Consider Ag2Mo3Te3O16, which has a band gap of 2.85 eV. Disilver oxide (Ag2O) has a 1.2 eV band gap.